Values from experiment

[experimental] NaI (Fm-3m, NaCl type): melting point = 653 °C
[experimental] AgBr (bromyrite): melting point = 434 °C
[experimental] WSi2 (I4/mmm, tetragonal, MoSi2 type): melting point = 2180 °C
[experimental] Ca(NO3)2(H2O)4: melting point = 47 °C
[experimental] LiNbO3 (trigonal): melting point = 1257 °C
[experimental] NH4Al(SO4)2(H2O)12: melting point = 93.5 °C
[experimental] Ni3GeTe5 (hexagonal, incongruent): melting point = 640 °C
[experimental] Fe (Im-3m, delta, bcc): melting point = 1535 °C
[experimental] NiFe2O4 (Fd-3m, spinel): melting point = 1660 °C
[experimental] BeCl2 (Ibam, polycrystal, α, approximate): melting point = 415 °C
[experimental] Na2SO4(H2O)10 (incongruent, with nucleator and thickener): melting point = 32 °C
[experimental] Ti2O3: melting point = 1842 °C
[experimental] CdGaInS4: melting point = 950 °C
[experimental] Ga2O3 (C2/m, β): melting point = 1820 °C
[experimental] FeO (Fm-3m): melting point = 1360 °C
[experimental] Ga4Nd9 (incongruent): melting point = 786 °C